When SnO2 (at 589 nm, cassiterite, synthetic crystal, in the basal plane) is measured, the refractive index is 1.9968.

Researchers measured Al2O3 (R-3c, at 5577 nm, sapphire, synthetic, in the basal plane, 297 K) and found that its refractive index is 1.5864.

Researchers measured NaF (at 9800 nm, 298 K) and found that its refractive index is 1.241.

When KBr (IR window material) is measured, the refractive index is 1.54.

When (NH4)2Ni(SO4)2(H2O)6 (P21/c, at 589 nm, monoclinic, H4_4, middle principal value) is measured, the refractive index is 1.5007.

When InP (at 10600 nm, 298 K) is measured, the refractive index is 3.

When ZnS (film, at 450 nm, evaporated layer) is measured, the refractive index is 2.48.

Researchers measured SiO2 (amorphous, at 2058.1 nm, fused silica, 300 K) and found that its refractive index is 1.4372.

When ZnO (optical frequencies) is measured, the refractive index is 2.08.

When KAl11O17 (at 589 nm, beta alumina, in the basal plane) is measured, the refractive index is 1.675.

When NH4H2AsO4 (at 1000 nm, tetragonal, along c) is measured, the refractive index is 1.5101.

Researchers measured ZnS (at 589 nm, in the basal plane) and found that its refractive index is 2.356.